According to lab measurements, TiN (film, sputtered coating on 42CrMo4 steel, HV0.025) has a Vickers hardness of 1855 kgf/mm².

According to lab measurements, Mo (polycrystal, plasma e-beam melted ingot; 49 ppm O, 3.2 ppm H) has a Vickers hardness of 143 kgf/mm².

According to lab measurements, Pd0.95Rh0.05 (before hydrogen cycling) has a Vickers hardness of 52 kgf/mm².

According to lab measurements, Cr2O3 (R-3c, corundum) has a Vickers hardness of 2300 kgf/mm².

In the laboratory, Mo0.9324Ir0.0676 (300 K) shows a Vickers hardness of 609 kgf/mm².

In the laboratory, Mo (bcc, 100 g load) shows a Vickers hardness of 190 kgf/mm².

According to lab measurements, Si3N4 (P63/m, ceramic, β, sintered) has a Vickers hardness of 1460 kgf/mm².

In the laboratory, Cu6SnWS8 (kiddcreekite, 100 g load) shows a Vickers hardness of 183 kgf/mm².

According to lab measurements, TiC (CVD coating material, average of literature values) has a Vickers hardness of 3200 kgf/mm².

According to lab measurements, Mo0.8954Ir0.1046 (300 K) has a Vickers hardness of 711 kgf/mm².

In the laboratory, Fe (Im-3m, bcc, 100 gf load, 10 s dwell, electropolished, 298 K) shows a Vickers hardness of 148 kgf/mm².

In the laboratory, CsH2AsO4 (I-42d, KDP structure, along a) shows a Vickers hardness of 101.9 kgf/mm².